Values from experiment

Measurements on LiF (293 K) yield an elastic constant C44 of 63.5 GPa.

Measurements on ZnSe (F-43m, zinc blende) yield an elastic constant C44 of 40.6 GPa.

By experiment, one obtains for BaSO4 (barite, 298 K) an elastic constant C44 of 11.7 GPa.

Measurements on UO2 (cubic, 298 K) yield an elastic constant C44 of 64.1 GPa.

Measurements on Cr (Im-3m, bcc, 298 K) yield an elastic constant C44 of 101 GPa.

By experiment, one obtains for NbO2 (tetragonal, 293 K) an elastic constant C44 of 94 GPa.

By experiment, one obtains for AgMg (Pm-3m, B2, 298 K) an elastic constant C44 of 48 GPa.

Measurements on Gd3Ga5O12 (garnet, 298 K) yield an elastic constant C44 of 89.7 GPa.

Measurements on Kr (solid, 115 K) yield an elastic constant C44 of 1.35 GPa.

Measurements on NaNO2 (orthorhombic) yield an elastic constant C44 of 12 GPa.

By experiment, one obtains for Pd (adiabatic, 0 K) an elastic constant C44 of 71.2 GPa.

By experiment, one obtains for Nb0.981W0.019 (Im-3m, bcc, 300 K) an elastic constant C44 of 29.2 GPa.

Measurements on Sr4KLiNb10O30 (tetragonal, 293 K) yield an elastic constant C44 of 62 GPa.

Measurements on Al2O3 (sapphire) yield an elastic constant C44 of 148 GPa.

By experiment, one obtains for InAs (cubic, 293 K) an elastic constant C44 of 39.59 GPa.

Measurements on PbTe yield an elastic constant C44 of 13.1 GPa.